Laboratory data

Experiment gives Cu (99.999+% pure, 100 K) a thermal conductivity of 4.83 W/(cm K).
Experiments find that ThO2 (ceramic, hot pressed with 0.5 wt% CaF2, bulk density 9.37 g/cm3, 824.1 K) has a thermal conductivity of 0.0448 W/(cm K).
Experiments find that ZnSnAs2 (F-43m, zincblende, disordered phase, 298 K) has a thermal conductivity of 0.07 W/(cm K).
Experiments find that ZnO (300 K) has a thermal conductivity of 0.54 W/(cm K).